Experimental results

According to lab measurements, Ge (for Li, 900 to 1200 K) has an activation energy of diffusion of 49.2 kJ/mol.

According to lab measurements, Fe (Im-3m, bcc, interstitial diffusion, for C) has an activation energy of diffusion of 80.1 kJ/mol.